Reported measurements

composition & method & linear thermal expansion coefficient [10⁻⁶/K] \\
\hline
AlSb (polycrystal, 297 K) & experiment & 4.25 \\
Yb (850 K) & experiment & 33.7 \\
Nb (1273 K) & experiment & 8.52 \\
TaN (7.8% porosity, 293 to 973 K) & experiment & 3.6 \\
Al2O3 (film, flame-sprayed coating, 98 wt% Al2O3, 8-9.5% porosity, 293 to 1273 K) & experiment & 7.4 \\
Bi (along c, 273 K) & experiment & 15.37 \\
Nb2Be17 (polycrystal, 300 to 589 K) & experiment & 11.3 \\
Nd2O3 & experiment & 12 \\
KH2PO4 (along c, 270 K) & experiment & 41.6 \\
Tm (P63/mmc, hcp, average over directions) & experiment & 13.3 \\
Si3N4 (film, approximate, LPCVD film) & experiment & 1.6 \\
Si0.8Ge0.2P0.022 (polycrystal, n-type, nanostructured, hot-pressed, approximate average value, 300 to 1220 K) & experiment & 5.9 \\
Al2O3 (sapphire, approximate value, liquid-helium temperature, along c, 4.2 K) & experiment & 5e-05 \\
KBr (298 K) & experiment & 41.8 \\
PdTe2 (P-3m1, Cd(OH)2 (C6) type, along c, 293 to 557 K) & experiment & 30 \\
Nb (573 K) & experiment & 7.62 \\
RbBr (298 K) & experiment & 38.3 \\
Ir (373 K) & experiment & 6.8 \\
TiO2 (tetragonal, along a) & experiment & 6.86 \\
Co (P63/mmc, hcp, 298 K) & experiment & 12.5 \\
C (P63/mmc, graphite, in the basal plane, 293 K) & experiment & -1.3 \\
Cu (313 K) & experiment & 16.78 \\
Co (approximate, 298 K) & experiment & 12 \\
Ti3SiC2 & experiment & 8 \\